[measured] K3NbF8: melting point = 768 °C